composition	transition pressure (lab-measured) [GPa]
Sb (monoclinic host-guest, to body-centred tetragonal incommensurate host-guest structure)	8.6
Te (R-3m, δ (β-Po type, hR1), to ε, W type (cI2))	27
ZnS (F-43m, zincblende, to rocksalt)	15
CdTe (F-43m, sphalerite (B3), to B1 (NaCl type), 298 K)	3.2
CsH (Fm-3m, NaCl type, to CsCl type)	1.2
Fe (bcc, to hcp; average of hcp-in on loading and bcc-in on unloading, 573 K)	13
SiO2 (quartz, to amorphous)	21
Ba (calibration transition)	5.5
Si (I41/amd, beta-tin (Si-II), to orthorhombic Imma (Si-XI))	13
PbVO3 (tetragonal, to cubic perovskite, approximate, on compression, 298 K)	2
Hg (β (body-centred tetragonal), to gamma-Hg (orthorhombic))	12